Experimental results

| formula | static permittivity, experimental |
|---|---|
| PbSO4 (anglesite, principal axis 1) | 28 |
| Ba4.5La9Ti18O54 (ceramic, microwave frequency, sintered without hot pressing) | 93 |